| formula | melting point [°C], measured |
|---|---|
| MgFe2O4 (approximate value) | 1720 |
| Cd | 320 |
| Al2O3 (α, freezing point) | 2065 |
| NaSn18BiTe20 (cubic) | 811 |